Q: What Curie temperature has been measured for Er (ferro- or ferrimagnetic to antiferromagnetic on heating)?
A: 20 K.